Reported measurements

Zn3Nd2(NO3)12(H2O)24 (congruent, tetracosahydrate) was studied experimentally, and its melting point equals 361.7 K.

As measured, DyCl3 is found to have a melting point of 924 K.